ThO2 (sample density 9110 kg/m3, 1200 K) by measurement -> thermal conductivity 3.12 W/(m K)
Mg2.16(Si0.3Sn0.7)0.98Sb0.02 (lattice part, Sb-doped n-type, nominal composition with excess Mg, 298 K) by measurement -> thermal conductivity 2.27 W/(m K)
NbC0.908 (293 K) by measurement -> thermal conductivity 11.2 W/(m K)
Al (polycrystal, solid near melting point) by measurement -> thermal conductivity 225 W/(m K)